compound	linear thermal expansion coefficient (experimental) [10⁻⁶/K]
PbTe (300 K)	18